{"formula": "Si (n-type, electrodeposited Ni in SiO2 ion-track pores, with Ni)", "source": "lab-measured", "Schottky barrier for electrons [eV]": 0.56}
{"formula": "Si (n-type, epitaxial metal layer, with Pd)", "source": "lab-measured", "Schottky barrier for electrons [eV]": 0.81}
{"formula": "Si (typical value, clean interface, zero field, with Ag, 300 K)", "source": "lab-measured", "Schottky barrier for electrons [eV]": 0.78}
{"formula": "GaP (n-type, with Al, 300 K)", "source": "lab-measured", "Schottky barrier for electrons [eV]": 1.1}
{"formula": "Si ((100) face, n-type Si, polycrystalline silicide, with FeSi)", "source": "lab-measured", "Schottky barrier for electrons [eV]": 0.62}
{"formula": "SiC (n-type, highest reported value, with Hf, 300 K)", "source": "lab-measured", "Schottky barrier for electrons [eV]": 1.8}
{"formula": "Si (n-type, low doping, with CoSi2)", "source": "lab-measured", "Schottky barrier for electrons [eV]": 0.65}
{"formula": "SrBi2Ta2O9 (film, Pt/SBT/Pt capacitor, from leakage current, with Pt)", "source": "lab-measured", "Schottky barrier for electrons [eV]": 0.8}